According to lab measurements, Tl2Ba2Ca2Cu3O10 (polycrystal, Tl-2223, in multiphase sample, Ca-deficient start, annealed 875 C and 800 C in air) has a unit cell of a = 3.854 Å, c = 35.68 Å. According to lab measurements, CaY0.5Nb0.5O3 (monoclinic perovskite) has a unit cell of a = 4.03 Å, b = 4.02 Å, c = 4.03 Å.